Values from experiment

C (amorphous, film, amorphous carbon (a-C), cathodic arc, 100 nm film on Si, 0.2 mN load, nanoindentation) was studied experimentally, and its Young's modulus equals 280 GPa.
As measured, AlN (P63mc, ceramic, wurtzite, hot-pressed, 1273 K) is found to have a Young's modulus of 314 GPa.
Cr (film, evaporated film) was studied experimentally, and its Young's modulus equals 248 GPa.
Mg (P63/mmc, hcp) was studied experimentally, and its Young's modulus equals 44 GPa.
As measured, SiO2 (amorphous, silica fibre) is found to have a Young's modulus of 70 GPa.
Ti was studied experimentally, and its Young's modulus equals 120 GPa.
Fe was studied experimentally, and its Young's modulus equals 192 GPa.
Cd (polycrystal, random orientation) was studied experimentally, and its Young's modulus equals 50 GPa.
Cs2AgBiBr6 was studied experimentally, and its Young's modulus equals 23 GPa.
As measured, Ni (Fm-3m, fcc) is found to have a Young's modulus of 214 GPa.
As measured, Ho (P63/mmc, A3 (hexagonal)) is found to have a Young's modulus of 67 GPa.
As measured, Al2O3 (R-3c, sapphire, 298 K) is found to have a Young's modulus of 413 GPa.
As measured, Ni (polycrystal, commercially pure nickel, grade Ni200, 373 K) is found to have a Young's modulus of 200 GPa.
As measured, BeO (ceramic, 99.5% pure, density 2.86 g/cm3) is found to have a Young's modulus of 350 GPa.
ZrO2 (ceramic) was studied experimentally, and its Young's modulus equals 240 GPa.
CoAl (Pm-3m, B2, 250 K) was studied experimentally, and its Young's modulus equals 300 GPa.
As measured, TaBe12 (polycrystal, pressed, 96.0% dense, 1643 K) is found to have a Young's modulus of 97 GPa.
As measured, B4C (ceramic, density 2.50 g/cm3) is found to have a Young's modulus of 460 GPa.
As measured, Y (α) is found to have a Young's modulus of 64 GPa.
Tl was studied experimentally, and its Young's modulus equals 7.9 GPa.
Al (fcc, 298 K) was studied experimentally, and its Young's modulus equals 72 GPa.
As measured, Sn (I41/amd, β, along a) is found to have a Young's modulus of 23 GPa.
TiC was studied experimentally, and its Young's modulus equals 472 GPa.
As measured, Al2O3 (298 K) is found to have a Young's modulus of 434 GPa.